(W0.2V0.8)3O7 (I4/mmm) by measurement -> unit cell a = 14.01 Å, c = 3.72 Å
PrTl (Pm-3m, CsCl type) by measurement -> unit cell a = 3.86 Å
NaCdAlF6 by measurement -> unit cell a = 12.51 Å, b = 3.64 Å, c = 9.9 Å
Nb2Al (P42/mnm, FeCr (sigma) type) by measurement -> unit cell c = 5.19 Å
MnKP3O9 (P-6c2, benitoite type) by measurement -> unit cell a = 6.69 Å, c = 9.96 Å
KMnO4 (orthorhombic) by measurement -> unit cell a = 9.09 Å
Mo2BC (Mo2BC type (oC16)) by measurement -> unit cell a = 3.09 Å, b = 17.35 Å, c = 3.07 Å
TlCl by measurement -> unit cell a = 3.84 Å
ZnCO3 (R-3c, smithsonite) by measurement -> unit cell a = 4.66 Å, c = 15.02 Å
Th7Se12 (D8k) by measurement -> unit cell a = 11.57 Å, c = 4.23 Å
Fe5.25Ni3.75S8 (Fm-3m, pentlandite, 298 K) by measurement -> unit cell a = 10.2 Å
GeNi2Zn3 (Fd-3m, Ni2SiZn3 type) by measurement -> unit cell a = 10.88 Å
ZnCr2O4 (Fd-3m, cubic spinel) by measurement -> unit cell a = 8.31 Å
La0.85Ba0.15Fe0.2Mn0.8O3 (R-3c, powder, rhombohedral perovskite) by measurement -> unit cell a = 5.56 Å, c = 13.47 Å
FeSe (P4/nmm, polycrystal, tetragonal) by measurement -> unit cell a = 3.77 Å, c = 5.53 Å
PbWO4 (I41/a, scheelite) by measurement -> unit cell a = 5.5 Å, c = 12.12 Å